Measured properties

formula, source, refractive index
Si (at 11000 nm), experimental, 3.4176